Measured properties

compound & method & superconducting temperature [K] \\
\hline
MgB2 (onset) & experiment & 40 \\
V (Im-3m, bcc) & experiment & 5.35 \\